Experimental results

Fe (for Fe, 953 to 1093 K) by measurement -> diffusion prefactor D0 4.4 cm²/s
Zn (for Cu, in the basal plane, 611 to 688 K) by measurement -> diffusion prefactor D0 2 cm²/s
Si (interstitial Cu, intrinsic diffusion without ion pairing, for Cu) by measurement -> diffusion prefactor D0 0.0003 cm²/s
CdTe (Cd-saturated, for Te, 783 to 1203 K) by measurement -> diffusion prefactor D0 8.54e-07 cm²/s
Fe0.404Cr0.163Ni0.433 (fcc, for Ni) by measurement -> diffusion prefactor D0 1.8 cm²/s
Si (interstitial diffusion, for Na) by measurement -> diffusion prefactor D0 0.00165 cm²/s
Ni (for W, 1346 to 1668 K) by measurement -> diffusion prefactor D0 2.9 cm²/s
Fe (Im-3m, α, for H, 473 to 1053 K) by measurement -> diffusion prefactor D0 0.0014 cm²/s